Measured properties

By experiment, one obtains for P3N3Cl2Br4 a unit cell of a = 14.29 Å, b = 6.48 Å, c = 13.33 Å.
By experiment, one obtains for MgSO4(H2O)7 (epsomite) a unit cell of a = 11.869 Å, b = 11.984 Å, c = 6.847 Å.
Measurements on PuS (Fm-3m, NaCl type) yield a unit cell of a = 5.52 Å.
Measurements on Gd2B5 (monoclinic) yield a unit cell of a = 7.181 Å, b = 7.193 Å, c = 7.196 Å.